Experimental results

In the laboratory, Ba0.7Ca0.3TiO3 (ceramic) shows a breakdown field of 150 kV/cm.

According to lab measurements, PbZr0.4Ti0.6O3 (film, 4 mol% Nb-doped) has a breakdown field of 1351 kV/cm.

According to lab measurements, (Pb0.98La0.02)(Zr0.55Sn0.45)0.995O3 (ceramic, made by rolling process) has a breakdown field of 400 kV/cm.

According to lab measurements, Pb0.92La0.08Zr0.52Ti0.48O3 (film) has a breakdown field of 1600 kV/cm.